Measured properties

YNiO3 (low-temperature insulating phase) | measured | magnetic order antiferromagnetic
CeIrGe3 | measured | magnetic order antiferromagnetic
Tb (helical antiferromagnetic at higher temperature) | measured | magnetic order ferromagnetic
Ho2TiMnO7 (Fd-3m, cubic pyrochlore) | measured | magnetic order ferromagnetic